Measured properties

Experiments find that Na2ZrSi2O7 (at 589 nm, parakeldyshite, middle principal value) has a refractive index of 1.692.
Experiments find that Ca3Al2(SiO4)3 (at 589 nm, grossularite garnet) has a refractive index of 1.74.
Experiments find that LiF has a refractive index of 1.39.
Experiments find that Ca2BeSi2O7 (P-421m, at 589 nm, gugiaite, in the basal plane) has a refractive index of 1.664.
Experiment gives CdTe (film, IR) a refractive index of 2.6.
Experiments find that Y3Al5O12 (at 808 nm, Nd-doped) has a refractive index of 1.822.
Experiments find that Sb2O3 has a refractive index of 2.3.
Experiment gives BaTiO3 (at 514 nm, along c) a refractive index of 2.42.